Q: What unit cell has been measured for ZnAl2S4 (P63mc, wurtzite, wurtzite form exists only above 1000 C)?
A: c = 6.14 Å.

Task: give the experimental result for CuInSe2 (I-42d, powder, chalcopyrite, slightly In-rich, 300 K).
Answer: unit cell a = 5.784 Å, c = 11.614 Å

Task: give the experimental result for (Mn0.40Fe0.60)23B6 (Fm-3m, τ, Cr23C6 type).
Answer: unit cell a = 10.64 Å

Task: give the experimental result for TlBa2CaCu2O6.5 (P4/mmm, tetragonal, basic cell of weakly modulated structure, oxygen content nominal).
Answer: unit cell a = 3.87 Å, c = 12.9 Å

Q: What unit cell has been measured for PbSc0.5Ta0.5O3 (perovskite, 298 K)?
A: a = 4.072 Å.

Q: What unit cell has been measured for Rb2LiTiF6 (R-3m, 12L elpasolite, Cs2NaCrF6 type)?
A: a = 5.93 Å, c = 29.11 Å.

Task: give the experimental result for LiFe0.955Al0.03PO4 (powder, olivine, nominal composition).
Answer: unit cell a = 10.327 Å, b = 6.009 Å, c = 4.702 Å

Task: give the experimental result for Cu4Fe5S8 (haycockite, orthorhombic).
Answer: unit cell c = 31.56 Å

Task: give the experimental result for Mg0.97Zn0.03 (P63/mmc, hcp (A3)).
Answer: unit cell a = 3.2 Å, c = 5.19 Å

Task: give the experimental result for TaO2F (Pm-3m, ReO3 type).
Answer: unit cell a = 3.896 Å

Task: give the experimental result for Mn5Al2Si3O10(OH)8 (pennantite).
Answer: unit cell a = 5.45 Å, b = 9.5 Å, c = 14.4 Å

Q: What unit cell has been measured for SnNNd3 (Pm-3m, cubic antiperovskite)?
A: a = 4.947 Å.